InP (undoped or low-doped, 298 K) by measurement -> thermal conductivity 0.88 W/(cm K)
Ag (at least 99.9% pure, 800 K) by measurement -> thermal conductivity 3.89 W/(cm K)
Ca0.034Ba0.966TiO3 (sample density 5.8 g/cm3, 416.2 K) by measurement -> thermal conductivity 0.0325 W/(cm K)
CoSb3 (1.3e+19 carriers per cm³, skutterudite, Ni-doped, n-type, 298 K) by measurement -> thermal conductivity 0.048 W/(cm K)
CsI (265 K) by measurement -> thermal conductivity 0.0125 W/(cm K)
Cu (1200 K) by measurement -> thermal conductivity 3.42 W/(cm K)
La (α, 298 K) by measurement -> thermal conductivity 0.134 W/(cm K)
SiO2 (amorphous, fused silica, 373.2 K) by measurement -> thermal conductivity 0.0146 W/(cm K)
Cu (fcc, 298 K) by measurement -> thermal conductivity 3.98 W/(cm K)
C (Fd-3m, diamond, HPHT type IIa, maximum of k(T), 65 K) by measurement -> thermal conductivity 175 W/(cm K)
CdTe (298 K) by measurement -> thermal conductivity 0.071 W/(cm K)
S (polycrystal, monoclinic (β), 368.6 K) by measurement -> thermal conductivity 0.00154 W/(cm K)